Values from experiment

| formula | elastic constant C12 [GPa], experimental |
|---|---|
| Ta (300 K) | 160.8 |
| EuO (Fm-3m, 78 K) | 42.5 |
| ZnO (P63mc, wurtzite) | 119.7 |
| K (Im-3m, bcc) | 3.31 |
| Pt | 250 |
| ThO2 (298 K) | 106 |
| V8C7 | 105 |
| Al2SiO4F2 (topaz) | 126 |
| Ni2MnGa (Fm-3m, L2_1) | 143 |
| Co (hexagonal, adiabatic, 298 K) | 165 |
| NaF (villiaumite, 298 K) | 24.3 |
| Lu | 32 |
| V (adiabatic, 0 K) | 119.4 |
| BaSO4 (barite, 298 K) | 48 |
| SrTiO3 (293 K) | 102.5 |
| Ar (Fm-3m, fcc, 82 K) | 1.49 |